Reported measurements

BAs (F-43m, zincblende, 298 K) by measurement -> refractive index 3.29